Values from experiment

Si0.79Ge0.206C0.004 (film, strained layer on Si, with Si, Si0.79Ge0.206C0.004's edge is higher) by measurement -> size of the valence band offset 118 meV
ZnSe (with ZnS0.19Se0.81) by measurement -> size of the valence band offset 121 meV